{"formula": "N2H5NO3 (solid)", "source": "lab-measured", "density [g/cm³]": 1.685}
{"formula": "U (922 K)", "source": "lab-measured", "density [g/cm³]": 18.33}